Values from experiment

- Au2AlHf (Fm-3m, powder, Cu2AlMn type, from two-phase alloy of this nominal composition): unit cell (lab-measured) a = 6.55 Å
- AgCuSe (orthorhombic, 423 K): unit cell (lab-measured) a = 4.085 Å, b = 20.797 Å, c = 6.317 Å
- Na12Al12Si12O48(H2O)19 (P-62c, Losod): unit cell (lab-measured) a = 12.9 Å, c = 10.5 Å
- Li2Ca2Ta3O10 (I4/mmm, Ruddlesden-Popper n = 3): unit cell (lab-measured) a = 3.893 Å, c = 26.591 Å
- LiC6 (stage-1): unit cell (lab-measured) c = 3.71 Å
- Ag2S (high-temperature cubic, 523 K): unit cell (lab-measured) a = 4.88 Å
- CsNiF3 (P63/mmc, 2L perovskite, BaNiO3 type): unit cell (lab-measured) a = 6.236 Å, c = 5.225 Å
- V2O5: unit cell (lab-measured) a = 11.51 Å, b = 4.369 Å, c = 3.563 Å
- MgTi2O5 (pseudobrookite type, Bbmm setting, quenched from 1773 K): unit cell (lab-measured) a = 9.749 Å, b = 9.99 Å, c = 3.746 Å
- Y3Fe5O12 (Ia-3d, garnet, 298 K): unit cell (lab-measured) a = 12.36 Å
- InSnCo3S2 (rhombohedral): unit cell (lab-measured) a = 5.319 Å
- TbHg3 (P63/mmc, Ni3Sn type): unit cell (lab-measured) a = 6.565 Å, c = 4.887 Å
- Ca(UO2)2(PO4)2(H2O)3 (P42, meta-autunite (9 A hydrate), tetragonal P4_2 supercell): unit cell (lab-measured) a = 19.72 Å, c = 16.92 Å
- MnI2 (P-3m1, CdI2 type): unit cell (lab-measured) c = 6.84 Å
- Ca2(IO3)2(CrO4) (dietzeite): unit cell (lab-measured) a = 10.18 Å, b = 7.31 Å, c = 14.06 Å
- Li2ZrN2 (P-3m1): unit cell (lab-measured) a = 3.282 Å, c = 5.46 Å